Experimental results

compound, source, optical gap [eV]
AgGaS2, measured, 2.62
"Si0.956H0.044 (film, E04 (energy where absorption is 10^4 cm-1), hydrogenated microcrystalline film, grains about 6 nm, optical transmission, 298 K)", measured, 2.02